Measured properties

Researchers measured Ag (film, at 600 nm, evaporated mirror coating) and found that its refractive index is 0.072.
Researchers measured KMg3AlSi3O10F2 (Cm, at 589 nm, fluorphlogopite, greatest principal value) and found that its refractive index is 1.549.